Reported measurements

formula	refractive index (experimental)
MgO (mean value over 0.35-7.0 um)	1.7